{"formula": "Co2VAl (Co site, low temperature, for Co)", "source": "measured", "hyperfine field [kOe]": 18.8}
{"formula": "LaFeO3 (for Fe)", "source": "measured", "hyperfine field [kOe]": 564}
{"formula": "Mn3(Fe(CN)6)2(H2O)3 (for Fe, 4.2 K)", "source": "measured", "hyperfine field [kOe]": 195}
{"formula": "Mn0.2Zn0.8Fe2O4 (B site, fitted pattern 1, in 50 kOe applied field, for Fe, 15 K)", "source": "measured", "hyperfine field [kOe]": 507}